Measured properties

| compound | cohesive energy [eV per atom], experimental |
|---|---|
| Be (heat of atomization) | 3.4 |
| Mo (bcc) | 6.9 |
| Ta (standard enthalpy of sublimation) | 8.1 |
| Cs (heat of sublimation) | 0.82 |
| Cu (heat of sublimation at 25 C, 298 K) | 3.5 |
| Cu2Te | 3.2 |
| Pd (heat of sublimation at 298 K, 298 K) | 3.9 |
| ZnS (printed per chemical bond, four bonds per atom pair) | 3.2 |